Laboratory data

- W (273.15 K): resistivity (lab-measured) 5.002 μΩ cm
- Ti (P63/mmc, polycrystal, hcp, sample with 2.0 uohm cm at 4 K, 273 K): resistivity (lab-measured) 41 μΩ cm
- La0.7Sr0.3MnO3 (approximate, 300 K): resistivity (lab-measured) 1000 μΩ cm
- V (80 K): resistivity (lab-measured) 2.41 μΩ cm